| Crystal | Band gap (eV) |
|---|---|
| Ni₃ZnN | 0 |
| NiO | 3.85 |
| NiAl₃ | 0 |
| Ni₂Si | 0 |
| Ni₂B | 0 |
| Cu0.8Ni0.2 | 0 |
| NiAl₂O₄ | 3.34 |
| NiCo₂S₄ | 0 |
| NiPSe₃ | 1.2 |
| Ni₃Ga | 0 |